Values from experiment

compound & method & density [g/cm³] \\
\hline
(NH4)2HPO4 (P21/c, phosphammite, calculated from unit cell) & experiment & 1.6 \\
Ba2Fe(CN)6(H2O)6 (monoclinic, 298 K) & experiment & 2.7 \\
K2S2O6 (trigonal) & experiment & 2.3 \\
SiO2 (β-cristobalite, 773 K) & experiment & 2.2 \\
C (graphite, annealed, highly oriented pyrolytic graphite) & experiment & 2.2 \\
Be3Al2(SiO3)6 (P6/mcc, beryl, natural emerald, Muzo, Colombia) & experiment & 2.7 \\
AgSbS2 (C2/c, miargyrite) & experiment & 5.2 \\
CuHgSBr (orthorhombic, calculated from X-ray cell, 295 K) & experiment & 6.6 \\